Reported measurements

compound & method & defect level below the conduction band [eV] \\
\hline
Si (amorphous, film, hydrogenated a-Si:H, electron irradiated, negatively charged T3- state, for dangling bond, 10 K) & experiment & 0.85 \\
Ge (shallow donor, ground state, for As) & experiment & 0.014 \\
Ge (donor, substitutional, approximate value, for As) & experiment & 0.01 \\
Si (acceptor, substitutional, mean of several groups, for Pd) & experiment & 0.21 \\
GaN (electron trap, for Mg) & experiment & 0.355 \\
Si (single acceptor, for vacancy-As pair) & experiment & 0.47 \\
SiC (F-43m, 3C, donor, for N) & experiment & 0.0565 \\
ZnO (film, donor, doubly ionized, for Zn interstitial) & experiment & 0.14 \\
SiC (R3m, 330R, donor, heavily doped, nitrogen concentration about 3e18 cm-3, for N) & experiment & 0.06 \\
Si (electron trap in n-type, DLTS activation energy, for Au) & experiment & 0.55 \\
SiC (P63mc, 4H, tentative assignment, EPR centre SI-5, for carbon antisite-vacancy pair) & experiment & 1.1 \\
Si (donor, bond-centred interstitial H, for H) & experiment & 0.18 \\
ZnSe (for Mn, 298 K) & experiment & 2 \\
GaAs (electron trap, thermal activation energy, for EL2) & experiment & 0.82 \\
Si (double donor, deeper level, Czochralski Si, for oxygen-related thermal donor) & experiment & 0.13 \\
InP (emission activation energy, heat-treated, complex associated with P vacancy, for P vacancy complex) & experiment & 0.4 \\
C (film, diamond, ground state of Si-V 1.681 eV centre, optical, for silicon-vacancy complex, 77 K) & experiment & 2.05 \\
CdS (donor, first ionization, extrapolated to infinite dilution, tentative assignment, for S vacancy) & experiment & 0.032 \\
GaAs (V2+/V3+ level, isolated V on Ga site, for V) & experiment & 0.14 \\
SiC (donor, approximate, for N) & experiment & 0.07 \\
Si (double acceptor, (-/2-), substitutional, activation enthalpy, for Ni) & experiment & 0.07 \\
C (Fd-3m, diamond, donor, low doping, for P) & experiment & 0.57 \\
InP (electron trap, as-grown LEC n-type, for O) & experiment & 0.54 \\
Si (acceptor, for vacancy-phosphorus pair) & experiment & 0.4 \\